Ba0.06Yb0.09Co3.95Fe0.05Sb12 (Im-3, 3.6e+20 carriers per cm³, filled skutterudite, total, n-type, 298 K) by measurement -> thermal conductivity 3.16 W/(m K)